- Ti60B35Si5 (amorphous): density (lab-measured) 3.9 g/cm³
- Al(OH)3 (P21/c, gibbsite, calculated from X-ray cell): density (lab-measured) 2.435 g/cm³
- BaCO3 (witherite, specific gravity of mineral): density (lab-measured) 4.3 g/cm³
- CaO (298 K): density (lab-measured) 3.29 g/cm³